When Ge (2.2e+15 carriers per cm³, converted to p-type by heat treatment, 1.40 ohm cm, Hall) is measured, the hole mobility is 2000 cm²/(V s).